In the laboratory, Dy (paramagnet to spiral) shows a Néel temperature of 178.5 K. According to lab measurements, Ho (hcp) has a Néel temperature of 135 K. In the laboratory, LaOFeAs (spin-density-wave transition, approximate) shows a Néel temperature of 134 K. In the laboratory, LiCr0.7Fe0.3O2 (approximate) shows a Néel temperature of 35 K. According to lab measurements, FeCr2S4 (NiAs type) has a Néel temperature of 200 K. In the laboratory, Tb2S3 (Pnma, α, upper of two successive transitions, Tb1 site orders) shows a Néel temperature of 12.5 K. In the laboratory, CsMn0.983Cu0.017Cl3(H2O)2 shows a Néel temperature of 4.61 K. According to lab measurements, Zn0.5Cd0.5Cr2Se4 (helical antiferromagnet) has a Néel temperature of 14 K. In the laboratory, Mn3GaN (approximate, first-order transition) shows a Néel temperature of 290 K. In the laboratory, SrMnO3 (perovskite) shows a Néel temperature of 235 K. According to lab measurements, Er (to sinusoidal c-axis moment order) has a Néel temperature of 85 K. According to lab measurements, CdPdF4 (Pa-3, CaF2 variant) has a Néel temperature of 80 K. In the laboratory, Sc2FeRu4RhB2 (approximate) shows a Néel temperature of 10 K. According to lab measurements, Sc2MnRh5B2 (P4/mbm, ordered Ti3Co5B2 type) has a Néel temperature of 130 K. In the laboratory, Mn0.9911Ru0.0089 (polycrystal, α-Mn) shows a Néel temperature of 111 K. In the laboratory, EuNi2Ge2 shows a Néel temperature of 30 K. According to lab measurements, ZnFeF5(H2O)2 (magnetic ordering temperature, printed as T_N) has a Néel temperature of 9 K. In the laboratory, ZnFe2O4 (polycrystal, microcrystalline) shows a Néel temperature of 10 K. In the laboratory, TbMn2Ge2 (Mn sublattice) shows a Néel temperature of 413 K. According to lab measurements, KMnCl3(H2O)2 has a Néel temperature of 2.7 K. In the laboratory, MnBi4Te7 shows a Néel temperature of 13 K. According to lab measurements, Dy (upper limit of helical order) has a Néel temperature of 179 K. According to lab measurements, Yb2Cu2O5 (Pna21, polycrystal, Ho2Cu2O5 type, upper transition, Cu moment ordering; second feature at 8 K) has a Néel temperature of 15 K. In the laboratory, CeNiGe2 (Cmcm, CeNiSi2 type, upper of two transitions) shows a Néel temperature of 3.9 K. According to lab measurements, GdRu2Si2 has a Néel temperature of 44 K. In the laboratory, CoF2 (tetragonal, rutile-related) shows a Néel temperature of 38 K. In the laboratory, MnCO3 (R-3c, calcite) shows a Néel temperature of 34 K. In the laboratory, CeCoGe2.25Si0.75 (I4mm, BaNiSn3 type) shows a Néel temperature of 6 K. In the laboratory, Fe2O3 (α, rhombohedral) shows a Néel temperature of 953 K. In the laboratory, EuCo2P2 shows a Néel temperature of 67 K. According to lab measurements, NiO (Fm-3m, NaCl-type, approximate) has a Néel temperature of 524 K. In the laboratory, EuF2 shows a Néel temperature of 2 K.